composition	Curie-Weiss temperature (experimental) [K]
ZnMn2O4	-570
GdNi2Si2	-1
GdCo0.4Si1.6 (P6/mmm, AlB2 type)	0
EuS0.989Br0.011 (Fm-3m, rock-salt)	53